Laboratory data

composition & method & unit cell \\
\hline
RbBH4 (rock-salt, 298 K) & experiment & a = 7.029 Å \\